In the laboratory, Yb (298 K) shows a density of 6.966 g/cm³.
In the laboratory, Pd12Ga4.5As2.5 (hexagonal, calculated from lattice parameters) shows a density of 10.35 g/cm³.
In the laboratory, Al2O3 (α, theoretical (fully dense)) shows a density of 3.98 g/cm³.
In the laboratory, Hg3Bi2S2Cl8 (monoclinic, X-ray density) shows a density of 5.744 g/cm³.
In the laboratory, C (graphite, pyrolytic, under 1% porosity, 298 K) shows a density of 2.2 g/cm³.
According to lab measurements, Fe2O3 (R-3c, hematite, specific gravity, rounded to integer) has a density of 5 g/cm³.
In the laboratory, InAs (F-43m, zincblende, solid at the melting point, 1215 K) shows a density of 5.5 g/cm³.
In the laboratory, PbCl2 (cotunnite) shows a density of 5.91 g/cm³.